Experimental results

formula	Young's modulus (experimental) [GPa]
Al2O3 (ceramic, hexagonal)	380
Ir (static loading, 293 K)	517
Ga (pseudotetragonal, 273 K)	92.6
Zr	98.1
Ni (along [110])	215
Zn (polycrystal, isotropic)	94
W2C (293 K)	420
ThO2 (ceramic, 1273 K)	221
Ce0.8Gd0.2O1.9 (ceramic, slightly oxygen-deficient)	187
SiC (P63mc, 6H)	448
Si3N4 (ceramic, hot pressed)	303
H2O (ice)	9
SiO2 (amorphous, transparent silica glass)	72.5
SiC (293 K)	470
Al2O3 (polycrystal, α, continuous fibre, >99% pure, nominal)	385
TaC	579
SiC (ceramic, dense, 5% porosity)	470
Y3Al5O12 (Ia-3d, garnet, Nd-doped laser crystal)	310
Cu (polycrystal, 298 K)	122.4
Th (α (fcc))	79.7
Zn (P63/mmc, hcp)	97.09
Al2O3 (sapphire, crystal with (10-10) cleavage plane)	400
HfC	460
Co	213
La	37
Sn (tetragonal)	47
Cu (isothermal, approximate value, 273 K)	120
C (diamond, approximate, highest value)	1210
Bi	32.9
HfB2 (298 K)	500
LiMn2O4 (polycrystal, commercial cathode particles)	86.67
Al2O3 (R-3c, sapphire, optical fiber)	414